| composition | elastic constant C44 [GPa], experimental |
|---|---|
| Mg1.854Fe0.144SiO4 (olivine) | 64.6 |
| C (cubic covalent crystal) | 576 |